Laboratory data

Task: give the experimental result for BiOI (tetragonal matlockite (PbFCl type)).
Answer: band gap 1.75 eV

Q: What band gap has been measured for Y2O3 (cubic)?
A: 5.6 eV.

Task: give the experimental result for VO2 (300 K).
Answer: band gap 0.7 eV

Task: give the experimental result for SiO2 (amorphous, fused silica).
Answer: band gap 8.9 eV